Laboratory data

SiO2 (quartz, along a, 298 K) | experimental | thermal conductivity 6.5 W/(m K)
Al2O3 (engineering material, density 3.8 g/cm3, 293 K) | experimental | thermal conductivity 29 W/(m K)
MgCl2(H2O)6 (363 K) | experimental | thermal conductivity 0.695 W/(m K)
Mg2SiO4 (ceramic, forsterite, 4.4% porosity, 300 K) | experimental | thermal conductivity 8.5 W/(m K)